[experimental] Rb2CO3 (at 0.167 MHz, 292 K): static permittivity = 6.7